Experimental results

Mo (polycrystal, 293 K) was studied experimentally, and its linear thermal expansion coefficient equals 4.697 10⁻⁶/K.
As measured, V3N (hexagonal) is found to have a linear thermal expansion coefficient of 8.1 10⁻⁶/K.
BeO (ceramic, not stated whether mean up to T, 1773 K) was studied experimentally, and its linear thermal expansion coefficient equals 10.2 10⁻⁶/K.
As measured, Si (243 to 343 K) is found to have a linear thermal expansion coefficient of 2.62 10⁻⁶/K.